Reported measurements

## Rb2WO4 (Na2SO4(I) type, high-temperature hexagonal phase)
Lab-measured results
unit cell: a = 6.57 Å, c = 8.41 Å

## EuH2 (PbCl2 type)
Lab-measured results
unit cell: a = 6.25 Å, b = 3.79 Å, c = 7.21 Å

## Al2CuLi (T1, hexagonal, precipitate in Al-Li alloys)
Lab-measured results
unit cell: a = 4.96 Å, c = 9.35 Å

## Cu2HgGeTe4 (tetragonal)
Lab-measured results
unit cell: a = 6.11 Å, c = 11.93 Å

## TeCl4 (monoclinic)
Lab-measured results
unit cell: a = 16.91 Å, b = 10.36 Å, c = 15.25 Å

## TlAlF4 (P4/mmm, KAlF4 type)
Lab-measured results
unit cell: a = 3.61 Å, c = 6.37 Å

## Ca (fcc)
Lab-measured results
unit cell: a = 5.58 Å

## K3Ni(NO2)6
Lab-measured results
unit cell: a = 10.49 Å

## CuIn(Se0.5S0.5)2
Lab-measured results
unit cell: a = 5.65 Å, c = 11.28 Å

## Fe31Gd4C3 (R-3m, Th2Zn17 type)
Lab-measured results
unit cell: a = 8.65 Å, c = 12.46 Å

## NH4I (cP2)
Lab-measured results
unit cell: a = 4.37 Å

## Na6C60 (Fm-3m, fcc)
Lab-measured results
unit cell: a = 14.38 Å

## H2O (R-3c, ice IV, metastable, at 1 atm, along a, 110 K)
Lab-measured results
unit cell: a = 8.74 Å

## Pr0.5Sr0.5Mn0.85Fe0.15O3 (powder, orthorhombic perovskite, 298 K)
Lab-measured results
unit cell: a = 5.37 Å, b = 5.44 Å, c = 7.71 Å

## HfOs (Pm-3m, CsCl type)
Lab-measured results
unit cell: a = 3.24 Å

## ZrGe2 (ZrSi2 type)
Lab-measured results
unit cell: a = 3.8 Å, b = 15.01 Å, c = 3.76 Å